Laboratory data

In the laboratory, LaF3 (at 589 nm, least principal value) shows a refractive index of 1.597. According to lab measurements, SnO2 (film, at 550 nm) has a refractive index of 2. In the laboratory, MgSiO3 (at 589 nm, middle principal value) shows a refractive index of 1.6503. In the laboratory, Ca2Al2VSi3O12(OH) (at 589 nm, mukhinite) shows a refractive index of 1.733. According to lab measurements, CaAl2Si6O16(H2O)5 (P21, at 589 nm, goosecreekite, middle principal value) has a refractive index of 1.498. In the laboratory, BiAsO4 (at 589 nm, rooseveltite, monazite type, middle principal value) shows a refractive index of 2.15. According to lab measurements, AsSe4 (amorphous, at 3000 nm) has a refractive index of 2.5814. In the laboratory, La2(SO4)3(H2O)9 (at 589 nm, middle principal value) shows a refractive index of 1.564.